Experimental results

[experimental] AsS (at 671 nm, realgar, lithium line, greatest principal value): refractive index = 2.61
[experimental] Ca2OBr2(H2O)3 (at 589 nm, middle principal value): refractive index = 1.623
[experimental] K2Mg(SO4)2(H2O)4 (at 589 nm, middle principal value): refractive index = 1.482
[experimental] C (amorphous, film, at 632 nm, diamond-like carbon, KrF laser-sputtered from graphite, low-absorption film): refractive index = 2.55
[experimental] CaSn(SiO3)3(H2O)2 (at 589 nm, stokesite, least principal value): refractive index = 1.609
[experimental] ZnSe (polycrystal, at 2000 nm): refractive index = 2.447
[experimental] LiF (at 10120 nm): refractive index = 1.08
[experimental] Sb2S3 (film, at 500 nm): refractive index = 3
[experimental] CaZn5Fe2(AsO4)6(H2O)14 (at 589 nm, middle principal value): refractive index = 1.631
[experimental] Dy2O3 (at 589 nm, B-type, only one index listed): refractive index = 2.035
[experimental] KClO4 (at 486.1 nm, greatest principal value): refractive index = 1.4812
[experimental] CaTiO3 (at 589 nm, perovskite, orthorhombic, mean index): refractive index = 2.4
[experimental] Li(N2H5)BeF4 (at 644 nm, middle principal value): refractive index = 1.4027
[experimental] MnGeO3 (Pbca, at 589 nm, orthopyroxene (enstatite type), greatest principal value): refractive index = 1.834
[experimental] Si3N4 (amorphous, film, ICP-PECVD film): refractive index = 1.91
[experimental] TiO2 (P42/mnm, film, rutile, cathodic arc deposited with bias, 298 K): refractive index = 2.72